Values from experiment

[experimental] (NH4)2SO4 (Pnma, mascagnite): density = 1.766 g/cm³
[experimental] NiFe2O4 (spinel): density = 5.24 g/cm³
[experimental] FeO (wustite): density = 5.5 g/cm³
[experimental] LiDy(PO3)4 (C2/c, 298 K): density = 3.642 g/cm³
[experimental] Os (P63/mmc, hcp, 293 K): density = 22.48 g/cm³
[experimental] SiO2 (α-tridymite (hexagonal, high-temperature form), high-temperature form, stable 870-1470 C): density = 2.23 g/cm³
[experimental] ZnCO3 (smithsonite): density = 4.3 g/cm³
[experimental] Co (298 K): density = 8.832 g/cm³